- KCl (sylvite, from specific gravity): density (measured) 1.99 g/cm³
- Ca3Si2O7 (rankinite): density (measured) 2.96 g/cm³
- Li2SO4(H2O) (P21, monoclinic): density (measured) 2.06 g/cm³
- Sm (initial density of shock samples): density (measured) 7.5 g/cm³